Reported measurements

compound, source, monoclinic angle β [°]
Li0.24PbTiS3 (monoclinic), experimental, 98.5
"Ag2S (α, monoclinic)", experimental, 99.58
Ba2(VO)(PO4)2, experimental, 101.65
CsH5(AsO4)2, experimental, 96.15